- PaCl4 (I41/amd): unit cell (measured) a = 8.38 Å, c = 7.48 Å
- Pb3Sc2WO9 (perovskite, cubic perovskite subcell): unit cell (measured) a = 4.07 Å
- Cd4Rb4Al12Si12O48 (Pm-3m, zeolite A): unit cell (measured) a = 12.2 Å
- NiO (film, cubic, oxide layer on Ni, slightly Ni-deficient, 283 K): unit cell (measured) a = 4.18 Å
- LaNi3.55Co0.75Mn0.4Al0.3: unit cell (measured) a = 5.07 Å, c = 4.04 Å
- Cr2ZnO4 (spinel): unit cell (measured) a = 8.31 Å
- LuFe6Ge6 (P6/mmm, YCo6Ge6 type): unit cell (measured) a = 5.09 Å, c = 4.03 Å
- RbSnS2 (trigonal): unit cell (measured) a = 3.76 Å, c = 24.43 Å
- Ca4Si6O15(OH)2(H2O)5 (tobermorite-11A): unit cell (measured) a = 6.74 Å, b = 7.38 Å, c = 22.49 Å
- Cu2S: unit cell (measured) a = 11.88 Å, c = 13.49 Å
- P2S5 (triclinic): unit cell (measured) a = 9.18 Å, b = 9.19 Å, c = 9.07 Å
- Ni50.3Mn26.9Ga22.8 (Fm-3m, polycrystal, L21 austenite, as-spun fibre, low temperature): unit cell (measured) a = 5.83 Å
- Cu3AsS4 (enargite): unit cell (measured) a = 6.41 Å, b = 7.42 Å, c = 6.15 Å
- MgAl2(PO4)2(OH)2 (lazulite): unit cell (measured) b = 7.27 Å
- KAlSiO4 (P6322, kalsilite): unit cell (measured) a = 5.16 Å, c = 8.69 Å
- YCo4B (P6/mmm, CeCo4B type, 298 K): unit cell (measured) a = 5.03 Å
- Rh1.5As (P63/m, defective Cr12P7 type): unit cell (measured) a = 9.22 Å, c = 3.53 Å
- Al2Se3 (α): unit cell (measured) a = 11.68 Å, b = 6.73 Å, c = 7.33 Å
- TiO (fcc): unit cell (measured) a = 4.18 Å
- V40Fe6Ti30Cr24 (Im-3m, bcc): unit cell (measured) a = 3.04 Å
- PtPb4 (D1_d): unit cell (measured) a = 6.67 Å, c = 5.98 Å
- Na0.5TiS2: unit cell (measured) c = 20.94 Å
- Nb5Si3 (P63/mcm, Mn5Si3 type, carbon-stabilised): unit cell (measured) a = 7.53 Å
- Ti0.9968O0.0032 (P63/mmc, α (cph), dilute O solid solution, 294 K): unit cell (measured) a = 2.95 Å, c = 4.68 Å